Reported measurements

## B2O3 (crystalline, 298 K)
Measured results
heat capacity: 62.8 J/(mol K)

## P (white, 298 K)
Measured results
heat capacity: 23.563 J/(mol K)

## Se (298 K)
Measured results
heat capacity: 24.98 J/(mol K)

## SiC (polycrystal, β, CVD material)
Measured results
heat capacity: 28.4 J/(mol K)

## Sc (298.15 K)
Measured results
heat capacity: 25.57 J/(mol K)

## V (Im-3m, bcc, 298 K)
Measured results
heat capacity: 24.57 J/(mol K)

## AgCl (291 K)
Measured results
heat capacity: 54 J/(mol K)

## Al6Si2O13 (mullite, 298 K)
Measured results
heat capacity: 325.31 J/(mol K)